Values from experiment

| compound | Curie temperature [K], measured |
|---|---|
| Fe2C | 627 |
| Fe | 1042 |
| GdCo1.8Al0.2 | 291 |
| MnCr2O4 (Fd-3m, normal spinel, onset of magnetic order; further ordering transition at 18 K) | 43 |
| Y2Co17 (hexagonal) | 1167 |
| FeCr2S4 (Fd-3m, cubic spinel, ferrimagnetic ordering, printed as Neel temperature) | 180 |
| Fe3Al (ordered alloy) | 713 |
| PrFe4Sb12 (filled skutterudite) | 5 |
| NiMnSb (F-43m, half-Heusler C1b, approximate) | 730 |
| Pd0.85Co0.15 (zero pressure) | 419 |
| Rh2FeGe (L21 type, tetragonally distorted) | 490 |
| Y2Co7B3 | 315 |